Experimental results

Researchers measured MgYZn (P-3m1, γ' hcp, precipitate in Mg alloy) and found that its unit cell is a = 3.2 Å, c = 7.8 Å.
Researchers measured Ni2TiIn (Fm-3m, Cu2MnAl type) and found that its unit cell is a = 6.099 Å.
When LaCu5 (P6/mmm, CaCu5 type) is measured, the unit cell is c = 4.116 Å.
When Ca10(PO4)6CO3 (A-type carbonated apatite, monoclinic, monoclinic cell, b = 2a, gamma = 120.36 deg) is measured, the unit cell is a = 9.557 Å, c = 6.87 Å.
When HfOs (Pm-3m, CsCl type) is measured, the unit cell is a = 3.239 Å.
Researchers measured UO3 (γ) and found that its unit cell is a = 9.81 Å, b = 19.93 Å, c = 9.71 Å.
Researchers measured La2.1Ca1.9Mn3O10 (film, Ruddlesden-Popper n=3, epitaxial on MgO) and found that its unit cell is a = 3.867 Å, c = 26.8 Å.
Researchers measured KMnF4 (monoclinic, 298 K) and found that its unit cell is b = 7.657 Å.
Researchers measured Au3Hg (hexagonal) and found that its unit cell is a = 2.916 Å, c = 4.78 Å.
Researchers measured InTe (I4/mcm, B37) and found that its unit cell is a = 8.444 Å, c = 7.136 Å.
Researchers measured BiOBr (tetragonal) and found that its unit cell is a = 3.928 Å, c = 8.116 Å.
Researchers measured Pb2Ga0.5Sb1.5O6.5 (powder, cubic) and found that its unit cell is a = 10.443 Å.
When Na2KP3O9 (triclinic cell) is measured, the unit cell is a = 6.886 Å, b = 9.494 Å, c = 6.797 Å.
Researchers measured Ca(Li0.5Re0.5)O3 (Fm-3m, (NH4)3FeF6 type) and found that its unit cell is a = 7.83 Å.
When CdS (F-43m, film, cubic (zincblende), chemical bath deposited on ITO, annealed in N2 at 400 C) is measured, the unit cell is a = 5.797 Å.
Researchers measured ThC0.62 (Fm-3m, NaCl type) and found that its unit cell is a = 5.303 Å.
Researchers measured VCl3 (powder, FeCl3 type) and found that its unit cell is a = 6.01 Å.
Researchers measured AgI (P63mc, wurtzite) and found that its unit cell is a = 4.592 Å, c = 7.51 Å.
Researchers measured CoPt3 (Pm-3m, L1_2, 973 K) and found that its unit cell is a = 3.831 Å.
When Ba2NiOsO6 (P63/mmc, hexagonal BaTiO3 type) is measured, the unit cell is a = 5.75 Å, c = 14.1 Å.
When K0.3MoO3 is measured, the unit cell is a = 16.231 Å, b = 7.55 Å, c = 9.861 Å.
When NaCl is measured, the unit cell is a = 5.64 Å.
When Ba9Os3N10 (orthorhombic) is measured, the unit cell is a = 10.88 Å, b = 8.08 Å, c = 29.8 Å.
When Bi2Se3 (powder, monoclinic P2_1/m, metastable, quenched from 7.7 GPa and 673 K) is measured, the unit cell is a = 12.25 Å, b = 4.106 Å, c = 11.49 Å.